Reported measurements

- KY(WO4)2 (dielectric axes frame, X=Nm, Y=Ng, Z=Np): elastic constant C45 (measured) -15 GPa